The bandgap is 1.0 eV for MnSb2S4, 1.6 eV for Cs3Sb, 0 eV for SbSn and 0 eV for CaFe4Sb12.